Values from experiment

As measured, Si (p-type, approximate, with Al) is found to have a Schottky barrier for holes of 0.6 eV. As measured, Si (p-type, chemically treated surface, with Au) is found to have a Schottky barrier for holes of 0.25 eV. As measured, Ge (with Al) is found to have a Schottky barrier for holes of 0.18 eV. As measured, GaSe (p-type, cleaved surface, with Al) is found to have a Schottky barrier for holes of 1.05 eV. Si ((100) face, epitaxial, fully faceted, 7-fold type A {111} facets, with NiSi2) was studied experimentally, and its Schottky barrier for holes equals 0.45 eV. As measured, GaTe (laterally homogeneous contact, with Cd) is found to have a Schottky barrier for holes of 0.8 eV. As measured, GaAs (vacuum cleaved, with Ag, 77 K) is found to have a Schottky barrier for holes of 0.44 eV. As measured, GaTe (with Au) is found to have a Schottky barrier for holes of 0.45 eV.